Measured properties

Experiment gives Fe0.941Al0.059 (average over all Fe sites, 2.96 wt% Al, for Fe, 298 K) a hyperfine field of 315.3 kOe. Experiment gives Pt0.03Co0.97 (for Pt) a hyperfine field of 860 kOe. Experiments find that Ni74Fe26 (Ni3Fe-type ordered, Fe on Fe sites, for Fe) has a hyperfine field of 274 kOe. Experiment gives FeCl3 (saturation value, for Fe, 0 K) a hyperfine field of 468 kOe. Experiments find that K2IrCl6 (Fm-3m, K2PtCl6 type, below Néel temperature, for Ir) has a hyperfine field of 395 kOe. Experiment gives MnB (first of two lines, for Mn, 300 K) a hyperfine field of 206 kOe. Experiment gives Fe3O4 (Fd-3m, spinel, octahedral site, 1-2% Sn dopant; field sign negative, for Sn, 298 K) a hyperfine field of 207 kOe. Experiment gives FeOOH (γ (lepidocrocite), approximate field of maximum absorption, field distribution, for Fe, 4 K) a hyperfine field of 460 kOe. Experiments find that MnB (lower-frequency line of two, for B, 300 K) has a hyperfine field of 22.8 kOe. Experiments find that HgCr2Se4 (isotropic part, for Cr, 4.2 K) has a hyperfine field of 178 kOe. Experiments find that Fe0.983Al0.017 (Fe with no Al in first two neighbour shells, 0.83 wt% Al, for Fe, 298 K) has a hyperfine field of 330.4 kOe. Experiment gives YFe2 (amorphous, average over Fe sites, for Fe, 5 K) a hyperfine field of 233 kOe.